Reported measurements

Q: What unit cell has been measured for TmRh1.3Sn4.0 (face-centered-cubic phase III)?
A: a = 13.701 Å.